Measured properties

In the laboratory, Rh0.644Ru0.356 (α, annealed at 1400 °C, coexisting with ε) shows a unit cell of a = 3.806 Å.
According to lab measurements, Ag0.167TiS2 (P-3m1, powder, stage II, 298 K) has a unit cell of a = 3.413 Å, c = 12.092 Å.
According to lab measurements, NbN0.79 (tetragonal) has a unit cell of a = 4.395 Å, c = 4.338 Å.
According to lab measurements, PrCoSi (P4/nmm, PbFCl type) has a unit cell of a = 4.035 Å, c = 6.934 Å.